formula, source, refractive index
"Y3Al5O12 (electronic long-wavelength limit, extrapolated from dispersion)", experimental, 1.815
"SiC (at 589 nm, hexagonal, in the basal plane)", experimental, 2.6488
"Hg2Cl2 (at 671 nm, tetragonal, along c)", experimental, 2.6003
"RbSc(SO4)2 (at 589 nm, least principal value)", experimental, 1.548
"Mg3Fe4Si8O22F2 (at 589 nm, greatest principal value)", experimental, 1.645
"BaF2 (film, at 8000 nm)", experimental, 1.4
"CdSe (at 1150 nm, in the basal plane)", experimental, 2.52
SrTiO3 (at 589 nm), experimental, 2.35
"Nb0.5Ti0.5 (at 1000 nm, non-annealed)", experimental, 2.2
"Be3SiO4(OH)2(H2O) (at 589 nm, beryllite, single value)", experimental, 1.553
"Bi3O(OH)(AsO4)2 (at 589 nm, preisingerite)", experimental, 2.16
"YF3 (film, at 1000 nm)", experimental, 1.549
"MgAl2O4 (Fd-3m, at 589 nm, spinel, flux-grown, purplish red, 298 K)", experimental, 1.719
"Pb5(PO4)3Cl (at 589 nm, pyromorphite)", experimental, 2.06
"SiO2 (amorphous, fused silica, nominal value for infrared window)", experimental, 1.46
Ge (mean over 2-12 um transparency range), experimental, 4
"Ca3SiO5 (at 589 nm, triclinic, greatest principal value)", experimental, 1.723
"Ca3Fe2(SiO4)3 (Ia-3d, andradite garnet, natural gem)", experimental, 1.888
"Nb (at 1600 nm, bulk sample)", experimental, 2.42
"S4N4 (P21/c, least principal value)", experimental, 1.908
TiSe2, experimental, 5.92
"Zn(BrO3)2(H2O)6 (at 589 nm, 298 K)", experimental, 1.5452
Ta (at 729 nm), experimental, 1.24
"NaPO3 (at 589 nm, insoluble form, single index listed)", experimental, 1.51
"Ca7.8Na2.9K0.2Mg0.1Si77.6Al18.3Fe0.1O192(H2O)70 (Imma, at 589 nm, boggsite, greatest principal value)", experimental, 1.487
"U(SO4)2(H2O)8 (at 589 nm, least principal value)", experimental, 1.53
"Yb3SiO5 (at 589 nm, greatest principal value)", experimental, 1.815
"NaBr (at 5000 nm, cubic)", experimental, 1.609
"BaF2 (at 200 nm, cubic, 298 K)", experimental, 1.557
"Cu2(AsO4)(OH) (Pnnm, at 589 nm, olivenite, natural sample, greatest principal value)", experimental, 1.863
"Mn(OH)2 (at 589 nm, trigonal, along c, 298 K)", experimental, 1.681
"BaO (Fm-3m, at 589 nm, rock-salt)", experimental, 1.98